Measured properties

- Ni2GeO4 (Fd-3m, spinel, for Ni): effective paramagnetic moment (experimental) 3.24 μB
- ReCl4 (from chi*T after subtracting temperature-independent term 230e-6, for Re, 87 K): effective paramagnetic moment (experimental) 1.13 μB
- Tb0.1Y0.9Ni2B2C (for Tb, in the basal plane): effective paramagnetic moment (experimental) 9.8 μB
- Co2TiO4 (spinel, for Co): effective paramagnetic moment (experimental) 4.7 μB